Values from experiment

By experiment, one obtains for Ce0.8Sm0.1Ca0.1O1.85 (ceramic, total conductivity in air, oxygen content nominal, for O, 623 to 873 K) an activation energy of ionic conduction of 0.82 eV.

By experiment, one obtains for MgSc2Se4 (approximate value, for Mg) an activation energy of ionic conduction of 0.37 eV.